{"formula": "YB4 (P4/mbm, tetragonal, calculated from the unit cell)", "source": "experimental", "density [g/cm³]": 4.32}
{"formula": "SrBi2O4", "source": "experimental", "density [g/cm³]": 7.392}
{"formula": "CuSe (P63/mmc, klockmannite, natural mineral)", "source": "experimental", "density [g/cm³]": 5.99}
{"formula": "U(MoO4)2(OH)2(H2O)2 (iriginite, calculated from X-ray cell)", "source": "experimental", "density [g/cm³]": 3.975}
{"formula": "Mn0.44Ti0.51O (Fd-3m, spinel type, pycnometric, includes lattice vacancies)", "source": "experimental", "density [g/cm³]": 4.77}
{"formula": "PbAs2S4 (sartorite, calculated from X-ray cell)", "source": "experimental", "density [g/cm³]": 5.05}
{"formula": "Sn (FCC)", "source": "experimental", "density [g/cm³]": 5.765}
{"formula": "Mo2C (hcp)", "source": "experimental", "density [g/cm³]": 9.18}
{"formula": "CuTb3SiS7 (hexagonal, calculated from X-ray cell)", "source": "experimental", "density [g/cm³]": 5.493}
{"formula": "ZnTh(NO3)6(H2O)8 (P21/c)", "source": "experimental", "density [g/cm³]": 2.51}
{"formula": "S (β, monoclinic)", "source": "experimental", "density [g/cm³]": 1.93}
{"formula": "Mg2SiO4 (298 K)", "source": "experimental", "density [g/cm³]": 3.223}